Laboratory data

compound & method & activation energy of diffusion [eV] \\
\hline
Ni (for T, 670 to 1270 K) & experiment & 0.395 \\
PbTe (tracer, Pb-rich crystals, for Te, 833 to 993 K) & experiment & 1.04 \\
NaCl (intrinsic region, above 650 °C, for Na) & experiment & 1.97 \\
As2Se3 (amorphous, for Ag, 383 to 433 K) & experiment & 0.41 \\
ZnSe (for Cu, 473 to 843 K) & experiment & 0.56 \\
VH0.2 (polycrystal, α, for H) & experiment & 0.047 \\
Fe (self-diffusion, for Fe, 1184 to 1665 K) & experiment & 2.8981 \\
Pd (for D) & experiment & 0.206 \\